Laboratory data

- KH2AsO4 (298 K): formation enthalpy (experimental) -271.5 kcal/mol
- GdCl3 (298 K): formation enthalpy (experimental) -240.09 kcal/mol
- SmI3 (298 K): formation enthalpy (experimental) -153.4 kcal/mol
- GaAs (298 K): formation enthalpy (experimental) -17.7 kcal/mol
- FeS (troilite, α): formation enthalpy (experimental) -23.9 kcal/mol
- MnBi (NiAs type, 298 K): formation enthalpy (experimental) -4.7 kcal/mol
- Sn2Na (298 K): formation enthalpy (experimental) -20 kcal/mol
- Nd2S3 (298 K): formation enthalpy (experimental) -282 kcal/mol
- CaSiO3 (pseudo-wollastonite): formation enthalpy (experimental) -377.4 kcal/mol
- Dy2O3 (298 K): formation enthalpy (experimental) -445.8 kcal/mol
- KBF4 (298 K): formation enthalpy (experimental) -451.6 kcal/mol
- CaSO4(H2O)2 (298 K): formation enthalpy (experimental) -483 kcal/mol